- Al65Cu20Fe15 (icosahedral quasicrystal, 298 K): Young's modulus (experimental) 168 GPa
- Ti65Zr17Nb18 (polycrystal, bcc, nanogranular, cold rolled and annealed): Young's modulus (experimental) 58 GPa
- Bi (291 K): Young's modulus (experimental) 32.4 GPa
- Ba8Cu5Si41 (clathrate, 298 K): Young's modulus (experimental) 129 GPa
- Cu (polycrystal, hard-drawn): Young's modulus (experimental) 122.68 GPa
- Fe (whisker, 298 K): Young's modulus (experimental) 196 GPa
- W (wire): Young's modulus (experimental) 400 GPa
- Ni (approximate): Young's modulus (experimental) 200 GPa
- Mo (bcc, 773 K): Young's modulus (experimental) 280 GPa
- Mg3Si2O5(OH)4 (chrysotile, asbestos fibre, tensile): Young's modulus (experimental) 160 GPa
- Cu (along [110]): Young's modulus (experimental) 130.3 GPa
- Fe80P13C7 (amorphous): Young's modulus (experimental) 120 GPa
- Al2O3 (approximate value, fully dense, 293 K): Young's modulus (experimental) 414 GPa
- AlN (bulk value): Young's modulus (experimental) 345 GPa
- Mn3Cu0.5Ge0.5N (antiperovskite): Young's modulus (experimental) 300 GPa
- Ta2AlC (211 MAX phase): Young's modulus (experimental) 292 GPa
- Ru: Young's modulus (experimental) 412 GPa
- W (polycrystal, 298 K): Young's modulus (experimental) 380 GPa
- ZrSi2 (293 K): Young's modulus (experimental) 268 GPa
- H2O (ice, isothermal, 268 K): Young's modulus (experimental) 9.5 GPa
- MgO (derived from single-crystal elastic compliances, along [111], 298 K): Young's modulus (experimental) 348.9 GPa
- Mo (Hill average from single-crystal stiffnesses, 300 K): Young's modulus (experimental) 319.8 GPa
- Cd (in the basal plane): Young's modulus (experimental) 81.34 GPa
- Cu (fcc): Young's modulus (experimental) 119 GPa
- Al2O3 (ceramic, 100% dense, 298 K): Young's modulus (experimental) 410 GPa
- Si (polycrystal, LPCVD polysilicon film, 0.2 um thick, deposited at 630 C): Young's modulus (experimental) 160 GPa
- NaAlSiO4 (nepheline, natural mineral, Vishnevya Mts): Young's modulus (experimental) 77.4 GPa
- Pu (monoclinic): Young's modulus (experimental) 98 GPa
- InAs (F-43m, zincblende, on (111) plane, along in (111) plane): Young's modulus (experimental) 79.3 GPa
- Si3N4 (amorphous, film, PECVD): Young's modulus (experimental) 132 GPa
- Ba (polycrystal, 298 K): Young's modulus (experimental) 15.88 GPa
- Ta2O5 (amorphous, film, anodic oxide film, 408 nm thick, 55 nm indentation depth): Young's modulus (experimental) 140 GPa